Nd2O3 (P-3m1, La2O3 type) | measured | unit cell a = 3.82 Å, c = 5.98 Å
BaNiO3 (two-layer hexagonal) | measured | unit cell c = 4.83 Å
Li19.2W3Nb14O44 (powder, tetragonal cell) | measured | unit cell a = 21.094 Å, c = 3.83 Å
CdSe (P63mc, B4) | measured | unit cell a = 4.3 Å, c = 7.012 Å
HfAl3 (I4/mmm, ZrAl3 type (DO23), slightly Al-rich) | measured | unit cell a = 3.98 Å
K4Sn2Te6 (orthorhombic, 170 K) | measured | unit cell a = 23.151 Å, b = 8.628 Å, c = 8.654 Å
Ag2CdSnSe4 (orthorhombic) | measured | unit cell b = 7.317 Å
Pt3Zn (Pm-3m, L1_2, stable below about 800 C) | measured | unit cell a = 3.89 Å